Laboratory data

- AlN (microhardness): Vickers hardness (experimental) 1100 kgf/mm²
- ZrC (50 kgf load): Vickers hardness (experimental) 2700 kgf/mm²